{"formula": "K2CdSn2S6 (α)", "source": "lab-measured", "band gap [eV]": 2.14}
{"formula": "Si (low-temperature value, gap narrows on warming)", "source": "lab-measured", "band gap [eV]": 1.17}
{"formula": "Zn3As2 (α, 298 K)", "source": "lab-measured", "band gap [eV]": 0.93}
{"formula": "InAs0.255Sb0.745 (0 K value, 0 K)", "source": "lab-measured", "band gap [eV]": 0.18}